Reported measurements

Researchers measured KN2H3BH3 (P21, for N-N, 298 K) and found that its bond length is 1.5 Å.

Researchers measured Tl2Ba2Ca2Cu3O10 (I4/mmm, tetragonal Tl-2223, for Ba-O, 298 K) and found that its bond length is 2.8 Å.

Researchers measured TlBr (for Tl-Br) and found that its bond length is 3.5 Å.

When Mg3(Ce(NO3)6)2(H2O)24 (N-O(1'), metal-coordinated oxygen of one nitrate, for N-O) is measured, the bond length is 1.3 Å.

Researchers measured Na3TaF8 (average, for Ta-F) and found that its bond length is 2 Å.

Researchers measured (NbSe4)10I3 (P4/mcc, tetragonal, shortest Se-Se pair distance, for Se-Se) and found that its bond length is 2.4 Å.

Researchers measured VP2 (C2/m, As2Nb (Ge2Os) type, shortest, for P-P) and found that its bond length is 2.2 Å.

When NaCl (Fm-3m, rock salt, for Na-Cl, 298 K) is measured, the bond length is 2.8 Å.

When CuCl2 (equatorial, elongated octahedron, for Cu-Cl) is measured, the bond length is 2.3 Å.

When Rb2UO4 (uranyl bond, for U-O) is measured, the bond length is 1.9 Å.

When HgCr2S4 (Fd-3m, powder, spinel, tetrahedral site, for Hg-S) is measured, the bond length is 2.5 Å.

When Sn (white tin, 4 nearest neighbours, for Sn-Sn) is measured, the bond length is 3 Å.